Cr (at 8860 nm) by measurement -> reflectance 93.6 %
Fe3O4 (magnetite, white light (3050 K source), relative to pyrite 54.5%, 298 K) by measurement -> reflectance 21.1 %
Sb2S3 (at 470 nm, stibnite, least principal value) by measurement -> reflectance 31.5 %
Fe (at 593 nm) by measurement -> reflectance 56.1 %
Pd5Sb2 (at 660 nm, stibiopalladinite, hexagonal, polished section, in air) by measurement -> reflectance 57.8 %
FeS2 (Pa-3, at 700 nm, pyrite) by measurement -> reflectance 57 %
CaWO4 (scheelite, white-light average, not a single wavelength) by measurement -> reflectance 11 %
Au (film, at 400 nm, normal incidence, mirror coating) by measurement -> reflectance 38.7 %